According to lab measurements, K2SiO3 (298 K) has a formation enthalpy of -372.5 kcal/mol.
According to lab measurements, ScN has a formation enthalpy of -67.5 kcal/mol.
In the laboratory, Zr(OH)4(H2O)1 (298 K) shows a formation enthalpy of -482.9 kcal/mol.
According to lab measurements, Ca2Pb (298 K) has a formation enthalpy of -51.5 kcal/mol.
In the laboratory, TlI (from solid iodine) shows a formation enthalpy of -30.18 kcal/mol.
According to lab measurements, ZrSiO4 (I41/amd, zircon, 298 K) has a formation enthalpy of -486 kcal/mol.
According to lab measurements, NH3OHCl (solid) has a formation enthalpy of -76.5 kcal/mol.
According to lab measurements, Na2B4O7 (polycrystal, 298 K) has a formation enthalpy of -783.2 kcal/mol.